How wide is the band gap in Cs₃Sb? It's 1.6 eV. Take the band gap of Cs₂AgTlBr₆ to be about 0.95 eV. Cs₂AgSbBr₆ is a semiconductor. Its band gap is around 1.64 eV. For Cs₂TiI₆, the band gap is around 1.02 eV. Cr₇C₃ has a band gap of 0 eV. It is a metal. CrCl₃ is characterized by a band gap of 3.0 eV.